Reported measurements

Experiment gives Pt0.826Rh0.174 (nominal Pt-10 wt% Rh) a melting point of 1825 °C.